Experimental results

In the laboratory, SiC (effective, fast branch, for B, 2073 K) shows a diffusion coefficient of 2e-12 cm²/s. According to lab measurements, Co0.103Ni0.314Fe0.583 (ternary interdiffusion, main coefficient, Fe as solvent, for Ni, 1588 K) has a diffusion coefficient of 7.1e-10 cm²/s.